Values from experiment

formula & method & Curie-Weiss temperature [K] \\
\hline
Cu3.69Mg0.31(OH)6Cl2 (Mg-paratacamite, Curie-Weiss fit 200-340 K, randomly oriented crystals) & experiment & -187 \\
UN & experiment & -325 \\
MnSO4 (powder, α, fit in paramagnetic range up to 250 K) & experiment & -27 \\
ErAl & experiment & 23 \\
RhMn0.55Sb0.45 (P4/mmm, L1_0) & experiment & 286 \\
FeSO4 (Curie-Weiss fit to paramagnetic susceptibility) & experiment & -31 \\
NdFeSi (P4/nmm, PbFCl type) & experiment & 20 \\
GdNi & experiment & 77 \\
FeAs1.94Se0.06 & experiment & -206 \\
Pd2F6 (R-3, LiSbF6 type) & experiment & 13 \\
YbFe4P12 (Im-3, polycrystal, filled skutterudite, Curie-Weiss fit above 70 K) & experiment & -67 \\
Tb0.1Y0.9Ni2B2C (along c) & experiment & -45.19 \\
PrSn3 (Pm-3m, cubic) & experiment & -8 \\
NaO2 (Fm-3m, NaCl type, room-temperature phase) & experiment & -31 \\
UPd2Si2 (I4/mmm, ThCr2Si2 type) & experiment & -10 \\
(H3O)Fe3(SO4)2(OH)6 (jarosite) & experiment & -700 \\